Some typical values of the gap are 4.0 eV for ZrW2O8 and 0 eV for OsZrP.